compound	thermal conductivity (experimental) [W/(m K)]
Cu (288 K)	418.4
BeO (ceramic, pore-free)	209
BiCuSeO (lattice part, 298 K)	0.9
CaMg(CO3)2 (dolomite)	5.1
SiO2 (amorphous, F-doped, low OH, 273 to 573 K)	1.37
YAlO3 (laser crystal, Nd-doped)	11.3
Cu (bulk, 300 K)	401
TlAgTe (polycrystal, hot-pressed, 90% dense, not corrected for porosity)	0.25